## Ca (3s, relative to Fermi level, for Ca)
Measured results
core-level binding energy: 44.3 eV

## Sr (3s, for Sr)
Measured results
core-level binding energy: 358.7 eV

## Sm (3p1/2, for Sm)
Measured results
core-level binding energy: 1542 eV

## Ta (4d5/2, metallic Ta, for Ta)
Measured results
core-level binding energy: 226.4 eV